Experimental results

- PbSe (direct gap, linear region above about 75 K): temperature slope of the gap (measured) 0.51 meV/K
- PbSe (at L, approximate): temperature slope of the gap (measured) 0.4 meV/K
- SiC (amorphous, film, absorption edge shift, annealed sputtered film, crude fit to phonon population, optical absorption, 298 K): temperature slope of the gap (measured) -0.17 meV/K
- Al2O3: temperature slope of the gap (measured) -1 meV/K
- Mg2Si (Fm-3m, CaF2 type): temperature slope of the gap (measured) -0.6 meV/K
- P (red): temperature slope of the gap (measured) -0.34 meV/K
- CdSnAs2 (transport, 0 to 300 K): temperature slope of the gap (measured) -0.22 meV/K
- CdS (linear fit of gap against temperature, optical reflection and transmission): temperature slope of the gap (measured) -0.52 meV/K